{"formula": "K2Au2GeS4 (monoclinic)", "source": "experimental", "monoclinic angle β [°]": 114}
{"formula": "CaSO4(H2O)2 (gypsum)", "source": "experimental", "monoclinic angle β [°]": 114}
{"formula": "TlGaGe3S8 (monoclinic)", "source": "experimental", "monoclinic angle β [°]": 90}
{"formula": "CsH5(PO4)2", "source": "experimental", "monoclinic angle β [°]": 97}
{"formula": "MgWO4", "source": "experimental", "monoclinic angle β [°]": 89}
{"formula": "V3O5 (monoclinic)", "source": "experimental", "monoclinic angle β [°]": 139}
{"formula": "Sn(SeO3)2 (β, monoclinic)", "source": "experimental", "monoclinic angle β [°]": 111}
{"formula": "NiBr2(H2O)6 (CoCl2·6H2O type, monoclinic)", "source": "experimental", "monoclinic angle β [°]": 129}